| formula | cohesive energy [eV per atom], measured |
|---|---|
| Ta (Im-3m, bcc, sublimation enthalpy at 298 K, 298 K) | 8.08 |
| Cu (Fm-3m, fcc) | 3.544 |
| Ge (bulk 3D crystal) | 3.87 |
| Nb (0 K) | 7.57 |
| MoS2 | 5.13 |
| HgTe (298 K) | 1.6 |
| Zn (P63/mmc, hcp, 298 K) | 1.3 |
| Pb (0 K) | 2.03 |